Reported measurements

In the laboratory, GaAs (polycrystal, direct, n = 5e16 to 2.5e18 cm-3, photoconductivity, 300 K) shows a band gap of 1.41 eV. According to lab measurements, GaP (indirect, 77 K) has a band gap of 2.32 eV.